Experimental results

KBr (Fm-3m, B1, 298.15 K) by measurement -> heat capacity 52 J/(mol K)
KNO3 (273 K) by measurement -> heat capacity 88 J/(mol K)
BeO (ceramic, 99.5% BeO, 298 K) by measurement -> heat capacity 26 J/(mol K)
Sn (1858 data) by measurement -> heat capacity 28 J/(mol K)
AlN (P63mc, ceramic, wurtzite) by measurement -> heat capacity 31 J/(mol K)
ThC2 (monoclinic) by measurement -> heat capacity 51 J/(mol K)
MnSiO3 (P-1, rhodonite, 298.15 K) by measurement -> heat capacity 86 J/(mol K)
CaC2 (298 K) by measurement -> heat capacity 61 J/(mol K)
Cu by measurement -> heat capacity 25 J/(mol K)
Cu (fcc, 298 K) by measurement -> heat capacity 25 J/(mol K)
Co(OH)2 by measurement -> heat capacity 97 J/(mol K)
C (Fd-3m, diamond, 298 K) by measurement -> heat capacity 6.1 J/(mol K)
C (Fd-3m, diamond, 298 K) by measurement -> heat capacity 6.2 J/(mol K)
TlCl (298 K) by measurement -> heat capacity 51 J/(mol K)
Au (mean over temperature range, 291 to 372 K) by measurement -> heat capacity 25 J/(mol K)
PbCO3 (orthorhombic, 298 K) by measurement -> heat capacity 87 J/(mol K)